Researchers measured OsAsTe (arsenopyrite type, 298 K) and found that its unit cell is c = 6.42 Å.
When AlAs (F-43m, zincblende, approximate) is measured, the unit cell is a = 5.65 Å.
When Fe4N (cubic, bulk) is measured, the unit cell is a = 3.795 Å.
Researchers measured ThCoGa (P-62m, Fe2P type, along a) and found that its unit cell is a = 7.048 Å.
Researchers measured K3Sb5O14 (approximate, orthorhombic) and found that its unit cell is a = 24.2 Å, b = 7.2 Å, c = 7.3 Å.
When DyNi9In2 (P4/mbm, YNi9In2 type) is measured, the unit cell is a = 8.2 Å, c = 4.815 Å.
When Ga2O3 (R-3c, α (corundum type), 297 K) is measured, the unit cell is a = 4.979 Å, c = 13.429 Å.
Researchers measured CaTe (Fm-3m, NaCl type) and found that its unit cell is a = 6.36 Å.
Researchers measured AlSr2Ca4Cu5O13 and found that its unit cell is a = 3.845 Å, c = 20.87 Å.
When CuCr2O4 (tetragonally distorted spinel) is measured, the unit cell is a = 8.532 Å, c = 7.788 Å.
When Al3Zr (Pm-3m, L12 (Cu3Au type), metastable phase) is measured, the unit cell is a = 4.05 Å.
Researchers measured CeCo3B2 (P6/mmm, 298 K) and found that its unit cell is c = 3.04 Å.